Measured properties

Researchers measured CuBr (at 1064 nm, d14) and found that its second-harmonic coefficient is -6.5 pm/V. When Ba2NaNb5O15 (d15) is measured, the second-harmonic coefficient is 13 pm/V.